Experimental results

Mg48Si34O85(OH)62 (antigorite, from P-V-T equation of state fit) | experimental | volume thermal expansion coefficient 29.27 10⁻⁶/K
SO2 (83 to 195 K) | experimental | volume thermal expansion coefficient 280 10⁻⁶/K
SiO2 (quartz, 273 to 373 K) | experimental | volume thermal expansion coefficient 38.4 10⁻⁶/K
CdCl2 (R-3m, C19, 293 to 423 K) | experimental | volume thermal expansion coefficient 73 10⁻⁶/K
LiBr | experimental | volume thermal expansion coefficient 150 10⁻⁶/K
Ca3Al2(SiO4)3 (grossular garnet, 1000 K) | experimental | volume thermal expansion coefficient 28.8 10⁻⁶/K
Ag (293 K) | experimental | volume thermal expansion coefficient 56 10⁻⁶/K
MgO (Fm-3m, polycrystal, periclase, 307.6 K) | experimental | volume thermal expansion coefficient 31.8 10⁻⁶/K